Reported measurements

## MnCl2(H2O)4 (monoclinic)
Measured results
standard entropy: 303.3 J/(mol K)

## HgS (black, 298 K)
Measured results
standard entropy: 84.1 J/(mol K)

## CsClO4 (Pnma, H0_2, 298.15 K)
Measured results
standard entropy: 175.2 J/(mol K)

## Ir (fcc, 298 K)
Measured results
standard entropy: 36.4 J/(mol K)

## CsBO2 (298.15 K)
Measured results
standard entropy: 105.38 J/(mol K)

## TlSe (tetragonal, 298 K)
Measured results
standard entropy: 102.9 J/(mol K)

## MgCl2(H2O)6 (298 K)
Measured results
standard entropy: 365.9 J/(mol K)

## FeI2 (298 K)
Measured results
standard entropy: 170 J/(mol K)

## FeCr2O4 (chromite, 298 K)
Measured results
standard entropy: 142.68 J/(mol K)

## KIO3 (298 K)
Measured results
standard entropy: 152 J/(mol K)

## Ag8Tl2S5 (298 K)
Measured results
standard entropy: 620.9 J/(mol K)

## Ag2Se (298.15 K)
Measured results
standard entropy: 150.7 J/(mol K)

## Mn (298 K)
Measured results
standard entropy: 32.01 J/(mol K)

## BaBr2 (298 K)
Measured results
standard entropy: 149 J/(mol K)

## Pb2SO5 (298 K)
Measured results
standard entropy: 225.06 J/(mol K)

## NaBr(H2O)2 (298 K)
Measured results
standard entropy: 179 J/(mol K)